Measured properties

By experiment, one obtains for MnTe (P63/mmc, NiAs type, for Mn-Te) a bond length of 2.93 Å.
Measurements on AgAuTe4 (sylvanite, shortest of distorted octahedron, for Ag-Te) yield a bond length of 2.67 Å.
By experiment, one obtains for MgSiO3 (powder, perovskite type, average over octahedron, for Si-O) a bond length of 1.79 Å.
Measurements on NiZr2 (I4/mcm, CuAl2 (C16) type, extrapolated to 0 K, for Ni-Zr) yield a bond length of 2.761 Å.
By experiment, one obtains for Sc4C3 (I-43d, anti-Th3P4 type, for Sc-C) a bond length of 2.255 Å.
Measurements on Fe2SiO4 (Fd-3m, spinel, for Si-O, 658 K) yield a bond length of 1.658 Å.
By experiment, one obtains for Fe2SiO4 (Pnma, olivine type, T-O(3) bond of tetrahedron, for Si-O) a bond length of 1.633 Å.
By experiment, one obtains for FeSO4(H2O)4 (mean of six in MeO6 octahedron, for Fe-O) a bond length of 2.122 Å.
By experiment, one obtains for MgAl3BSiO9 (Pnma, grandidierite, mean over AlO5 polyhedron, for Al-O, 873 K) a bond length of 1.8604 Å.
Measurements on MgCu2 (Fd-3m, MgCu2 type, for Mg-Cu) yield a bond length of 2.92 Å.
By experiment, one obtains for Kr (fcc, low temperature, for Kr-Kr) a bond length of 3.99 Å.
By experiment, one obtains for PbBi2S4 (galenobismuthite, shortest, six-coordinated Bi site, for Bi-S) a bond length of 2.63 Å.